Laboratory data

Zn1.6Ti0.2Zr0.4Fe0.8O4 (β) by measurement -> static permittivity 35
Ta2O5 (film, approximate, deposited on polysilicon) by measurement -> static permittivity 20